| Compound | E_g (eV) |
|---|---|
| FeTa₃S₆ | 0 |
| BaS | 3.8 |